[measured] CoBr2(H2O)2: magnetic order = antiferromagnetic
[measured] TbSb (moments ferromagnetic in (111) planes, alternating along [111]): magnetic order = antiferromagnetic